Measured properties

Researchers measured Zr (hcp, theoretical density from unit cell, 298 K) and found that its density is 6.5 g/cm³. Researchers measured FeAsS (arsenopyrite, natural mineral, given as specific gravity) and found that its density is 6 g/cm³. When PbCuSO4(OH)2 (P21/m, linarite) is measured, the density is 5.3 g/cm³. When La2(SO4)3(H2O)9 is measured, the density is 2.9 g/cm³. Researchers measured KSmSiS4 (monoclinic, calculated from X-ray cell) and found that its density is 3.3 g/cm³. Researchers measured CuSO4 (Pnma, chalcocyanite, synthetic) and found that its density is 3.9 g/cm³. Researchers measured Cd0.5Th0.5AsO4 (I41/amd, zircon, X-ray density from lattice constants) and found that its density is 6.3 g/cm³. When V4O9 (Pnma, orthorhombic) is measured, the density is 3.8 g/cm³. Researchers measured Fe3O4 (Fd-3m, magnetite, 298 K) and found that its density is 5.2 g/cm³. Researchers measured Cd (specific gravity) and found that its density is 8.6 g/cm³. Researchers measured NH3B3H7 (tetragonal, calculated from lattice parameters, 298 K) and found that its density is 0.77 g/cm³. When Ag2S (P21/c, acanthite, specific gravity of mineral) is measured, the density is 7.3 g/cm³.